compound, source, monoclinic angle β [°]
Ca0.35Fe0.65SiO3 (clinopyroxene), lab-measured, 105
"Sn2P2S6 (phase II (monoclinic, ferroelectric), Pc setting, 298 K)", lab-measured, 124
Fe5(H2O)4(PO4H)2(PO4)2 (hureaulite), lab-measured, 96
Be2(PO4)(OH)(H2O)4 (moraesite), lab-measured, 98
BiNH4(PO3)4 (type IV), lab-measured, 106
H6U(UO2SiO4)6(H2O)30 (swamboite), lab-measured, 103
LiInP2O7 (monoclinic), lab-measured, 111
"Cr7Se8 (defect NiAs superstructure, mC30, F2/m setting)", lab-measured, 91
Sb3As (paradocrasite), lab-measured, 123
LaP7, lab-measured, 93
FeAl2(PO4)2(OH)2 (scorzalite), lab-measured, 121
PbCl(OH) (paralaurionite), lab-measured, 117
CdHo4S7 (monoclinic), lab-measured, 106
Ag3Pb10Sb8As11S40 (barikaite), lab-measured, 99
IrI3 (AlCl3 type), lab-measured, 108
VOSO4(H2O)5 (minasragrite), lab-measured, 111
AsSbS3 (getchellite), lab-measured, 116
BiUO4(OH) (monoclinic), lab-measured, 93
"Mg0.5Zr2(PO4)3 (monoclinic, 298 K)", lab-measured, 90
Pb2P2Se6 (monoclinic), lab-measured, 124
NaAl(H2O)6(SO4)2(H2O)5 (mendozite), lab-measured, 92
K8V8Mo4O36(H2O)12, lab-measured, 114
KLi2AlSi4O10F2 (polylithionite-1M), lab-measured, 100
Rb2In2Sb3 (monoclinic), lab-measured, 91